ThN by measurement -> superconducting temperature 3.3 K
Pb2Sr2Tb0.5Ca0.5Cu3O8 by measurement -> superconducting temperature 71 K
TlSmSrCaCuO6 by measurement -> superconducting temperature 32 K
YBa2Cu3O6.87 (ceramic, orthorhombic, end of resistive transition) by measurement -> superconducting temperature 88 K